Measured properties

Pt(SCN)2 (at 589 nm) | experimental | refractive index 1.93